As measured, Nb3Bi (Pm-3n, A15, prepared at high pressure and temperature) is found to have a superconducting temperature of 3.05 K.
As measured, PbTl0.12 is found to have a superconducting temperature of 6.88 K.